Gap
- chromium monosilicide (CrSi): 0 eV
- mercury chromium selenide: 0.84 eV